composition	standard entropy (lab-measured) [J/(mol K)]
BeSO4(H2O)4 (tetragonal, 298 K)	234
MoS2 (P63/mmc, molybdenite (C7), 298 K)	63.2